Nd3Co11B4 (P6/mmm) | measured | magnetic order ferromagnetic
V2O3F (P42/mnm, rutile) | measured | magnetic order antiferromagnetic
Sm0.37Gd2Dy0.63Fe5O12 (Ia-3d, garnet) | measured | magnetic order ferrimagnetic
Er5Si4 (orthorhombic) | measured | magnetic order ferromagnetic
Ca3Fe2Ge3O12 (Ia-3d, garnet) | measured | magnetic order antiferromagnetic
Mn3Ir (noncollinear) | measured | magnetic order antiferromagnetic
LaSr2Mn2O7 (powder, n=2 Ruddlesden-Popper, layered, ferromagnetic MnO2 layers coupled antiferromagnetically within a bilayer) | measured | magnetic order antiferromagnetic
La0.65Ca0.35MnO3 (perovskite) | measured | magnetic order ferromagnetic
GdZn | measured | magnetic order ferromagnetic
K2FeF5 | measured | magnetic order antiferromagnetic
UPAs | measured | magnetic order antiferromagnetic
MnPt (CuAu I type) | measured | magnetic order antiferromagnetic
NpIr2 | measured | magnetic order antiferromagnetic
LaMnO3 (stoichiometric oxygen content) | measured | magnetic order antiferromagnetic
CrAs (F-43m, film, zincblende, epitaxial on GaAs(001), hysteresis at 300 K) | measured | magnetic order ferromagnetic
Ge0.9905Mn0.0095Te (polycrystal, 1.2e+21 carriers per cm³, rhombohedrally distorted NaCl) | measured | magnetic order ferromagnetic